composition & method & saturation moment per atom [μB] \\
\hline
Tb (ground state) & experiment & 9.34 \\
Zn0.8Ge0.2Ni0.4Fe1.6O4 (spinel, 77 K) & experiment & 0.251 \\
Sr1.85Na0.07FeMoO6 (I4/m, polycrystal, double perovskite, tetragonal I4/m, 85.18% Fe/Mo order, Na content by ICP, 5 K) & experiment & 0.324 \\
Cu0.5Fe2.5O4 (Fd-3m, polycrystal, spinel, quenched from 1150 °C) & experiment & 0.723 \\
Co0.894Cr0.106 (extrapolated to 0 K from magnetisation) & experiment & 1.07 \\
Mg1.1Fe1.8Ti0.1O4 (Fd-3m, polycrystal, spinel, slowly cooled) & experiment & 0.16 \\
TlNiF3 (6H, 77 K) & experiment & 0.084 \\
Fe3N (ε) & experiment & 1.35 \\
MnAs (293 K) & experiment & 1.25 \\
Co2TiGe (Fm-3m, L2_1) & experiment & 0.485 \\
NdFe10Si2 (I4/mmm, ThMn12 type, 293 K) & experiment & 1.27 \\
FeB (printed per 3d atom) & experiment & 0.6 \\